Reported measurements

As measured, Cr2GeC (211 MAX phase, 298 K) is found to have a thermal conductivity of 22 W/(m K). As measured, ZrB2 (ceramic, hot-pressed at 1800 C, no additive, 673 K) is found to have a thermal conductivity of 53 W/(m K). As2Se3 (amorphous) was studied experimentally, and its thermal conductivity equals 0.24 W/(m K). V5Si3 (293 K) was studied experimentally, and its thermal conductivity equals 13 W/(m K). Ge (273 K) was studied experimentally, and its thermal conductivity equals 67 W/(m K). As measured, La0.18Y1.82O3 (ceramic, cubic, 773 K) is found to have a thermal conductivity of 3.99 W/(m K). As measured, Be (polycrystal, commercial grade I-70) is found to have a thermal conductivity of 180 W/(m K). MgSiN2 (ceramic, 300 K) was studied experimentally, and its thermal conductivity equals 23 W/(m K). As measured, Ag (over 99.98% pure, 83.15 K) is found to have a thermal conductivity of 425.66 W/(m K). Ga2O3 (β, along [100], 300 K) was studied experimentally, and its thermal conductivity equals 11 W/(m K). CaF2 (polycrystal, fluorite, 298 K) was studied experimentally, and its thermal conductivity equals 9.5 W/(m K). Bi0.975Cu0.975SeO (total, Bi-Cu dual vacancies, 300 K) was studied experimentally, and its thermal conductivity equals 0.63 W/(m K). CoSb3 (skutterudite, lattice part, approximate) was studied experimentally, and its thermal conductivity equals 10 W/(m K). As measured, TiB2 (ceramic, 1073 K) is found to have a thermal conductivity of 79.8 W/(m K). As measured, Pd (293 K) is found to have a thermal conductivity of 67.41 W/(m K). Mg (80 K) was studied experimentally, and its thermal conductivity equals 202 W/(m K). As measured, Sb (300 K) is found to have a thermal conductivity of 24.3 W/(m K). As measured, Ce (1000 K) is found to have a thermal conductivity of 21.8 W/(m K). As measured, Ce (polycrystal, 573.2 K) is found to have a thermal conductivity of 16 W/(m K). Sc (P63/mmc, polycrystal, hcp, recommended average, 200 K) was studied experimentally, and its thermal conductivity equals 15.5 W/(m K). Eu0.1Co4Sb12 (4.9e+20 carriers per cm³, skutterudite, nominal composition, measured void occupancy 7.9%) was studied experimentally, and its thermal conductivity equals 4.44 W/(m K). As measured, CaZrO3 (ceramic, commercial dielectric ceramic grade) is found to have a thermal conductivity of 4.6 W/(m K). As measured, Sn (293 K) is found to have a thermal conductivity of 63.97 W/(m K). Ti (α) was studied experimentally, and its thermal conductivity equals 20 W/(m K). As measured, Ar (solid, 5 K) is found to have a thermal conductivity of 3.25 W/(m K). As measured, MgO (ceramic, dense, 1273 K) is found to have a thermal conductivity of 7.12 W/(m K). Pb (foil) was studied experimentally, and its thermal conductivity equals 33 W/(m K). Au (973 K) was studied experimentally, and its thermal conductivity equals 279 W/(m K). AgInTe2 was studied experimentally, and its thermal conductivity equals 1.55 W/(m K). As measured, NaCl (77 K) is found to have a thermal conductivity of 27 W/(m K). Ga0.515In0.485P (298 K) was studied experimentally, and its thermal conductivity equals 5 W/(m K). Si (from heat flux at 100 K/cm gradient) was studied experimentally, and its thermal conductivity equals 149 W/(m K).